[experimental] SiC (fibre): Young's modulus = 420 GPa
[experimental] NiTi (austenite (cubic), nitinol, near-equiatomic commercial alloy): Young's modulus = 83 GPa